Measured properties

- Ta (773 K): resistivity (experimental) 35 μΩ cm